composition	refractive index (experimental)
CaCO3 (R-3c, at 589 nm, calcite, in the basal plane, 293 K)	1.6583
YVO4 (I41/amd, zircon, Nd-doped laser crystal, in the basal plane)	1.96
Ca2SiO4 (at 589 nm, β, monoclinic, middle principal value)	1.715
ZrO2 (film, at 248 nm)	2.25
Na2ZrSi6O15(H2O)3 (Pmc21, at 589 nm, elpidite, least principal value)	1.563
CaSO4 (at 589 nm)	1.576
SiC (F-43m, at 691 nm, 3C)	2.6264
KReO4 (at 589 nm, tetragonal)	1.643
Mg(BO2)2(H2O)3 (at 589 nm, pinnoite, along c)	1.575
BeAl2O4 (at 589 nm, chrysoberyl, single value for anisotropic crystal)	1.75
SiC (at 590 nm, hexagonal, along c)	2.693
KAlSi3O8 (at 589 nm, orthoclase, greatest principal value)	1.522